Laboratory data

Q: What Seebeck coefficient has been measured for PbTe (1.8e+18 carriers per cm³, n-type, ZrCl4-doped ingot, 298 K)?
A: -242 μV/K.

Q: What Seebeck coefficient has been measured for Ga0.5In0.5Sb (polycrystal, 5.6e+17 carriers per cm³, Te-doped, 300 K)?
A: -133 μV/K.

Q: What Seebeck coefficient has been measured for TiN0.765?
A: -3.6 μV/K.

Task: give the experimental result for Fe (99.95% pure, 373 K).
Answer: Seebeck coefficient 11.8 μV/K

Q: What Seebeck coefficient has been measured for Ag2Se (1.5e+18 carriers per cm³, β, n-type, analysed composition Ag2.09Se0.91, 298 K)?
A: -200 μV/K.

Q: What Seebeck coefficient has been measured for Ta (373 K)?
A: -3.3 μV/K.

Q: What Seebeck coefficient has been measured for V (273 K)?
A: 1 μV/K.

Q: What Seebeck coefficient has been measured for Be (300 K)?
A: 1.7 μV/K.